Measurements on BaCrO4 (along b) yield a linear thermal expansion coefficient of 33.8 10⁻⁶/K.

By experiment, one obtains for Al (grade labelled 28, 293 to 373 K) a linear thermal expansion coefficient of 23.8 10⁻⁶/K.

Measurements on Mg2SiO4 (ceramic, forsterite, substrate ceramic, 298 to 573 K) yield a linear thermal expansion coefficient of 10 10⁻⁶/K.

By experiment, one obtains for BN (P63/mmc, hexagonal (graphite-like), in the basal plane, 300 K) a linear thermal expansion coefficient of -2.7 10⁻⁶/K.

By experiment, one obtains for TiB2 (ceramic, approximate) a linear thermal expansion coefficient of 6.5 10⁻⁶/K.

By experiment, one obtains for SiO2 (amorphous, fused silica, 1073 to 1273 K) a linear thermal expansion coefficient of 0.36 10⁻⁶/K.

By experiment, one obtains for PbMoO4 (scheelite, in the basal plane, 298 K) a linear thermal expansion coefficient of 10 10⁻⁶/K.

Measurements on Al2O3 (R-3c, corundum, ruby, about 0.05 wt% Cr2O3, in the basal plane, 298 K) yield a linear thermal expansion coefficient of 5 10⁻⁶/K.

By experiment, one obtains for BaPrCo1.9Sc0.1O6 (double perovskite, oxygen-deficient (O6-delta), high-temperature range, may include chemical expansion, 573 to 1273 K) a linear thermal expansion coefficient of 26 10⁻⁶/K.

Measurements on CuInSe2 (along a) yield a linear thermal expansion coefficient of 11.4 10⁻⁶/K.

Measurements on CaLa4(SiO4)3O (apatite, along c, 298 to 1253 K) yield a linear thermal expansion coefficient of 6 10⁻⁶/K.

Measurements on YC2 (298 K) yield a linear thermal expansion coefficient of 11.1 10⁻⁶/K.

By experiment, one obtains for Ru (in the basal plane, 323 K) a linear thermal expansion coefficient of 5.9 10⁻⁶/K.

Measurements on CaWO4 (I41/a, powder, scheelite, along a, 298 to 1273 K) yield a linear thermal expansion coefficient of 12.7 10⁻⁶/K.

Measurements on SiC (ceramic, pressureless sintered, 3.12 g/cm3, 293 to 1273 K) yield a linear thermal expansion coefficient of 4.9 10⁻⁶/K.

Measurements on Al (fcc) yield a linear thermal expansion coefficient of 23.1 10⁻⁶/K.

By experiment, one obtains for Ti (mean up to 100 C) a linear thermal expansion coefficient of 8.5 10⁻⁶/K.

Measurements on SiO2 (quartz, in the basal plane, 273 K) yield a linear thermal expansion coefficient of 13.24 10⁻⁶/K.

Measurements on Bi (mean over crystal directions, 313 K) yield a linear thermal expansion coefficient of 13.46 10⁻⁶/K.

By experiment, one obtains for InN (P63mc, wurtzite, in the basal plane, 360 K) a linear thermal expansion coefficient of 4.2 10⁻⁶/K.

Measurements on NaCl (halite, 1023 K) yield a linear thermal expansion coefficient of 78.5 10⁻⁶/K.

By experiment, one obtains for CrO2 (P42/mnm, rutile, in the basal plane, 298 K) a linear thermal expansion coefficient of 18.7 10⁻⁶/K.

By experiment, one obtains for Ti a linear thermal expansion coefficient of 9.6 10⁻⁶/K.

Measurements on Al (near room temperature, 298 K) yield a linear thermal expansion coefficient of 25 10⁻⁶/K.

Measurements on Sn yield a linear thermal expansion coefficient of 22.5 10⁻⁶/K.

Measurements on Al2O3 (ceramic, 99.9% alumina, ivory grade, 298 to 1473 K) yield a linear thermal expansion coefficient of 8.3 10⁻⁶/K.

By experiment, one obtains for Ga (averaged over directions, 300 K) a linear thermal expansion coefficient of 20.7 10⁻⁶/K.

Measurements on NH4H2PO4 (tetragonal, in the basal plane, 223 to 323 K) yield a linear thermal expansion coefficient of 32 10⁻⁶/K.

By experiment, one obtains for TiO2 (I41/amd, anatase, leading term of polynomial fit to data, in the basal plane, 273 K) a linear thermal expansion coefficient of 3.533 10⁻⁶/K.

Measurements on Al2O3 (reinforcement particles) yield a linear thermal expansion coefficient of 7 10⁻⁶/K.

Measurements on VC (873 K) yield a linear thermal expansion coefficient of 8.8 10⁻⁶/K.

By experiment, one obtains for Y (along c, 293 K) a linear thermal expansion coefficient of 19.3 10⁻⁶/K.